| composition | Curie temperature [K], experimental |
|---|---|
| Gd (P63/mmc, hcp) | 293 |
| NdIrSi (P213, LaIrSi (ZrOS) type) | 10 |
| La0.75Ca0.08Sr0.17Mn0.9Ga0.1O3 | 241 |
| Ce3Al11 (orthorhombic La3Al11 type, approximate; further magnetic transition near 3 K) | 6 |